| compound | heat of fusion [kJ/mol], measured |
|---|---|
| Li2Si2O5 | 53.81 |
| Ca(NO3)2(H2O)4 (congruent melting) | 29.7 |
| SiO2 (quartz) | 8.541 |
| FeF2 | 51.9 |
| Fe3O4 | 138.1 |
| Li | 2.89 |
| Cu2S | 9.62 |
| CrI2 | 46 |